Measured properties

Measurements on Ca(NH4)2(PO3OH)2(H2O) (mundrabillaite) yield a unit cell of a = 8.643 Å, b = 8.184 Å, c = 6.411 Å.
Measurements on TaC (Fm-3m, NaCl type) yield a unit cell of a = 4.455 Å.
By experiment, one obtains for Sr8YGe2Bi7Se24 (orthorhombic) a unit cell of a = 12.835 Å, b = 29.068 Å, c = 12.848 Å.
Measurements on Be4Si2O7(OH)2 (bertrandite) yield a unit cell of a = 8.716 Å, b = 15.255 Å, c = 4.565 Å.
Measurements on Cd4GeS6 (monoclinic) yield a unit cell of c = 12.378 Å.
By experiment, one obtains for Ho (α, hP2, 298 K) a unit cell of a = 3.578 Å, c = 5.618 Å.
Measurements on Ce3PdIn11 yield a unit cell of a = 4.69 Å, c = 16.891 Å.
Measurements on Nb2O5 (T, γ-monoclinic) yield a unit cell of a = 7.31 Å, b = 15.72 Å.
Measurements on KMnF3 (monoclinic, distorted perovskite, pseudocubic perovskite cell, 92 K) yield a unit cell of a = 4.169 Å, b = 4.175 Å, c = 4.19 Å.
Measurements on Cu0.7Pb9.7Sb21.3S42 (zinkenite, hexagonal subcell) yield a unit cell of a = 22.122 Å, c = 4.321 Å.
Measurements on NiAsS (P213, gersdorffite, 299 K) yield a unit cell of a = 5.693 Å.
Measurements on LiFeBO3 (monoclinic) yield a unit cell of a = 5.169 Å, b = 8.924 Å, c = 10.138 Å.
Measurements on Fe3Al (BiF3 type (D03)) yield a unit cell of a = 5.792 Å.
Measurements on Ca3Lu2Ge3O12 (Ia-3d, garnet) yield a unit cell of a = 12.73 Å.
Measurements on BeNi (Pm-3m, CsCl type) yield a unit cell of a = 2.612 Å.
Measurements on K2Pd3Se4 (orthorhombic, K2Pd3S4 type) yield a unit cell of a = 10.954 Å, b = 26.196 Å, c = 6.317 Å.